La₃Ir₄Sn₁₃ is metallic, so its forbidden gap is 0 eV.

What is the forbidden gap of Zr₂Ir? It has none, as it is a metal.